Reported measurements

formula, source, melting point [°C]
TlBr, experimental, 480
Si2F6, experimental, -19
(SrCl2)2KCl, experimental, 638
Li3PO4, experimental, 1205
Ca5(PO4)3F, experimental, 1705
K2ZnSiO4, experimental, 1297
PbBi4S7 (incongruent), experimental, 732
Bi4Si3O12 (congruent), experimental, 1020
Pb3TeO5 (congruent), experimental, 690
NaI, experimental, 662
UIr (congruent), experimental, 1470
TlF3 (under fluorine), experimental, 550